Values from experiment

When InAs (for Cu, 798 to 1163 K) is measured, the diffusion prefactor D0 is 0.022 cm²/s.
When Au (for Hg, 877 to 1300 K) is measured, the diffusion prefactor D0 is 0.116 cm²/s.
When CdTe (film, bulk diffusion of CdS into CdTe film, annealed in 9 mTorr CdCl2 and 150 mTorr O2, for S) is measured, the diffusion prefactor D0 is 2.4e+07 cm²/s.
Researchers measured TiO2 (for O, 1223 to 1723 K) and found that its diffusion prefactor D0 is 0.002 cm²/s.
When Fe (Fm-3m, γ (fcc), dilute, for P, 1223 to 1573 K) is measured, the diffusion prefactor D0 is 0.063 cm²/s.
When Ti0.5U0.5 (γ, interdiffusion, for Ti, 1223 to 1348 K) is measured, the diffusion prefactor D0 is 0.0095 cm²/s.
Researchers measured Ge (approximate, for Al, 1023 to 1123 K) and found that its diffusion prefactor D0 is 160 cm²/s.
Researchers measured InSb (Q 0.25 eV, for Co) and found that its diffusion prefactor D0 is 1e-07 cm²/s.
When Al0.3Ga0.7As (film, MBE-grown, Si-doped, AlN-capped anneal, for Si, 1023 to 1323 K) is measured, the diffusion prefactor D0 is 1e-08 cm²/s.
When SiO2 (amorphous, fused silica, Herasil silica glass, homogeneous, for Na, 1073 to 1373 K) is measured, the diffusion prefactor D0 is 0.00628 cm²/s.
When PbS (1e+18 carriers per cm³, p-type, for Cu) is measured, the diffusion prefactor D0 is 0.00046 cm²/s.
When Fe (Fm-3m, γ, for Mo) is measured, the diffusion prefactor D0 is 0.07 cm²/s.
Researchers measured AgI (α, for I) and found that its diffusion prefactor D0 is 4.8e-05 cm²/s.
Researchers measured Nb (α, for D, 223 to 573 K) and found that its diffusion prefactor D0 is 0.00054 cm²/s.
Researchers measured PbTe (tracer, Pb-rich crystals, for Pb, 823 to 973 K) and found that its diffusion prefactor D0 is 3.1e-06 cm²/s.
When Si (for Li) is measured, the diffusion prefactor D0 is 0.002 cm²/s.